Laboratory data

composition, source, defect level above the valence band [eV]
"Si (donor, +/0 transition, for interstitial C-interstitial O pair)", lab-measured, 0.35
"Si (interstitial, hole trap, for V)", lab-measured, 0.3
"Si (p-type, electron-irradiated, Sn-doped, for vacancy-tin pair)", lab-measured, 0.32
"Si (substitutional, for Pt)", lab-measured, 0.32
"Ge (deep acceptor, for Fe)", lab-measured, 0.35
"Si (donor, 0/+, for Au)", lab-measured, 0.35
"Si (doubly positive vacancy state, double donor, negative-U, for vacancy)", lab-measured, 0.13
"Si (acceptor, optical, half-value wavelength of photoresponse, for In)", lab-measured, 0.15
"Si (double donor, interstitial, for Nb)", lab-measured, 0.18
"Si (donor, for Co, 220 to 300 K)", lab-measured, 0.4
"Si (0/+ transition, emission activation energy, for interstitial carbon-interstitial oxygen pair)", lab-measured, 0.36
"CdTe (acceptor, singly ionised V_Cd-, for Cd vacancy)", lab-measured, 0.07
"Al2O3 (acceptor, level of doubly negative vacancy after hole trapping, for Al vacancy)", lab-measured, 1.5
"Si (acceptor, second of two levels, for Zn)", lab-measured, 0.56
"GaAs (acceptor, Cu-related, site assignment disputed, for Cu)", lab-measured, 0.45
"GaP (deep acceptor, Fe3+ (3d5) to Fe2+ (3d6), Ga site, optical threshold, for Fe)", lab-measured, 0.7